Experimental results

As measured, SrO is found to have a melting point of 2700 °C. As measured, Bi is found to have a melting point of 269.2 °C. As measured, Pu is found to have a melting point of 637.5 °C. As measured, Sn3SeI4 (tetragonal) is found to have a melting point of 330 °C. MnSiO3 (rhodonite, incongruent, forms tridymite and melt) was studied experimentally, and its melting point equals 1291 °C. CdCl2 was studied experimentally, and its melting point equals 560 °C. As measured, YbIn (congruent) is found to have a melting point of 1067 °C. KI was studied experimentally, and its melting point equals 693 °C. Pt0.949Ir0.051 (liquidus) was studied experimentally, and its melting point equals 1795 °C. As measured, Na2B4O7(H2O)10 is found to have a melting point of 64 °C. As measured, CsBr is found to have a melting point of 630 °C. As measured, SnBr2 is found to have a melting point of 232 °C.